In the laboratory, Nd (standard enthalpy of atomization) shows a cohesive energy of 327 kJ/mol.

According to lab measurements, Mg (enthalpy of atomization from standard state, 298 K) has a cohesive energy of 146 kJ/mol.

According to lab measurements, P (atomization enthalpy of standard state, 298 K) has a cohesive energy of 316.3 kJ/mol.

In the laboratory, Os (enthalpy of sublimation) shows a cohesive energy of 782 kJ/mol.

According to lab measurements, Bi (standard enthalpy of atomization, not 0 K) has a cohesive energy of 207.1 kJ/mol.

In the laboratory, Na (standard enthalpy of sublimation) shows a cohesive energy of 108.3 kJ/mol.

In the laboratory, PbO2 (standard enthalpy of atomisation at 298 K, 298 K) shows a cohesive energy of 970.7 kJ/mol.

In the laboratory, CaSe shows a cohesive energy of 776 kJ/mol.

In the laboratory, Tb shows a cohesive energy of 393 kJ/mol.

In the laboratory, Li (extrapolated to the melting point) shows a cohesive energy of 160 kJ/mol.

In the laboratory, Bi (atomisation enthalpy at 298 K from standard-state element, 298 K) shows a cohesive energy of 209.6 kJ/mol.

In the laboratory, Na (enthalpy of formation of the gaseous atom) shows a cohesive energy of 108.4 kJ/mol.

In the laboratory, Cr (sublimation enthalpy) shows a cohesive energy of 397 kJ/mol.

In the laboratory, Yb (enthalpy of atomization at 298 K, from standard state, 298 K) shows a cohesive energy of 152.09 kJ/mol.

According to lab measurements, Kr (solid, sublimation enthalpy at or near melting point) has a cohesive energy of 10.5 kJ/mol.

In the laboratory, Ba (heat of atomization at 298 K, 298 K) shows a cohesive energy of 176 kJ/mol.